Experimental results

Task: give the experimental result for CeO2 (Fm-3m, ceramic, cubic, at microwave frequency).
Answer: static permittivity 23

Q: What static permittivity has been measured for Ba6Nb4TiO18 (ceramic, at microwave frequency)?
A: 43.

Task: give the experimental result for Be3Al2Si6O18 (beryl, at audio frequency, in the basal plane, 293 K).
Answer: static permittivity 7.02

Q: What static permittivity has been measured for Ba21Nb16TiO63 (ceramic, at microwave frequency)?
A: 42.7.

Task: give the experimental result for B4NH (film, typical film, at 10 kHz; varies with growth conditions).
Answer: static permittivity 7

Q: What static permittivity has been measured for Al2O3 (film, approximate, capacitor film)?
A: 8.

Q: What static permittivity has been measured for Nd(MgGaAl10)O19 (hexagonal)?
A: 14.9.

Q: What static permittivity has been measured for PbI2 (at 0.5-1 MHz)?
A: 20.8.

Task: give the experimental result for CdSe (hexagonal, in the basal plane, 298 K).
Answer: static permittivity 9.29

Task: give the experimental result for InP (ZnS structure).
Answer: static permittivity 12.6

Q: What static permittivity has been measured for Al2O3 (approximate, 298 K)?
A: 8.8.

Task: give the experimental result for BaTi0.85Mn0.15O3 (ceramic, at microwave frequency).
Answer: static permittivity 60

Task: give the experimental result for Ta2O5 (bulk material).
Answer: static permittivity 25

Q: What static permittivity has been measured for Mg0.95Co0.05TiO3 (ceramic, at 7 GHz)?
A: 14.3.

Q: What static permittivity has been measured for SrLaAlO4 (Ruddlesden-Popper n=1, along a)?
A: 16.8.

Task: give the experimental result for BaTiO3 (along c, 298 K).
Answer: static permittivity 168